Researchers measured NaCl (halite, printed as specific gravity) and found that its density is 2.16 g/cm³. Researchers measured AgGaS2 (I-42d, tetragonal) and found that its density is 4.701 g/cm³. Researchers measured AgTe (empressite, natural massive mineral) and found that its density is 7.51 g/cm³. Researchers measured CdCe2Se4 (I-43d, Th3P4 type) and found that its density is 6.63 g/cm³. Researchers measured SiC (whisker) and found that its density is 3.22 g/cm³. When P (I-43m, yellow, cubic, 298 K) is measured, the density is 1.8 g/cm³. Researchers measured NaAlZr(PO4)2(OH)2(H2O) (wycheproofite, calculated from X-ray cell) and found that its density is 2.81 g/cm³. When K2Cr4O13 (Pc, X-ray density) is measured, the density is 2.66 g/cm³. When RuBr3 (hexagonal) is measured, the density is 5.3 g/cm³. When Al6(BO3)5F3 (jeremejevite) is measured, the density is 3.3 g/cm³. When TiO2 (I41/amd, anatase, from specific gravity) is measured, the density is 3.9 g/cm³. When Mn3Al2Si3O12 (spessartine garnet, natural gem) is measured, the density is 4.16 g/cm³. When ZnAl2S4 (Fd-3m, spinel, experimental density) is measured, the density is 3.25 g/cm³. When Ca5(PO4)3F (apatite, specific gravity of gem mineral) is measured, the density is 3.18 g/cm³. Researchers measured BCN (powder, hexagonal, X-ray density, sample 3 of 3) and found that its density is 2.221 g/cm³. When SmBr3(H2O)6 (295 K) is measured, the density is 2.97 g/cm³. Researchers measured Mg1.8Fe0.2SiO4 (Imma, wadsleyite, anhydrous, at STP) and found that its density is 3.57 g/cm³. Researchers measured Ca1.67Mn0.33(HSiO4)(OH) (Pbca, poldervaartite, X-ray density) and found that its density is 2.866 g/cm³. Researchers measured MoOCl3 (P21/c, monoclinic, X-ray density) and found that its density is 3.151 g/cm³. When InI3 is measured, the density is 4.68 g/cm³. Researchers measured FeWO4 (ferberite, specific gravity of mineral) and found that its density is 7.5 g/cm³. When BaSO4 (Pnma, barite, listed as specific gravity) is measured, the density is 4.5 g/cm³. Researchers measured FeI2 and found that its density is 5.32 g/cm³. Researchers measured Ti2AlN (hexagonal H phase, calculated from lattice parameters) and found that its density is 4.3 g/cm³.